Q: What elastic constant C25 has been measured for Na0.47Ca0.53Al1.53Si2.47O8 (plagioclase, natural An53, finely twinned, treated as monoclinic, X=a Y=b Z=c*)?
A: -5.1 GPa.